{"formula": "Fe2O3 (maghemite)", "source": "experimental", "density [g/cm³]": 4.9}